Experiments find that Ne (solid, fit at T near theta/2, calorimetric) has a Debye temperature of 60 K.
Experiments find that Ge (referred to 0 K) has a Debye temperature of 374 K.
Experiment gives Mn (measured at about half the Debye temperature) a Debye temperature of 410 K.
Experiments find that Ag (from Debye function at the stated temperature, calorimetric, 205.3 K) has a Debye temperature of 226 K.
Experiment gives Pt (approximate value) a Debye temperature of 230 K.
Experiments find that Fe (for T near half the Debye temperature, calorimetric) has a Debye temperature of 460 K.
Experiments find that RbBr (low-temperature T^3 limit, calorimetric) has a Debye temperature of 131 K.
Experiments find that Ba0.6K0.4BiO3 (low-temperature limit, calorimetric) has a Debye temperature of 330 K.
Experiment gives YBa2Cu3O7 a Debye temperature of 460 K.
Experiments find that Ge (room temperature fit, calorimetric, 298 K) has a Debye temperature of 360 K.
Experiment gives NaCl (Fm-3m, rock salt, calorimetric) a Debye temperature of 281 K.
Experiments find that Co (effective value at T near half the Debye temperature, calorimetric) has a Debye temperature of 440 K.
Experiments find that Er (P63/mmc, hcp, elastic) has a Debye temperature of 186 K.
Experiments find that Lu (at 0 K, elastic) has a Debye temperature of 185 K.
Experiments find that Zr (calorimetric) has a Debye temperature of 270 K.
Experiment gives NaBrO3 (Hill average from single-crystal elastic constants, elastic, 300 K) a Debye temperature of 300 K.